As measured, PbO (298 K) is found to have a formation enthalpy of -50 kcal/mol. As measured, ZnCl2 (298 K) is found to have a formation enthalpy of -97 kcal/mol.